{"formula": "Ag (Fm-3m, fcc, 273 K)", "source": "measured", "thermal conductivity [W/(cm K)]": 4.184}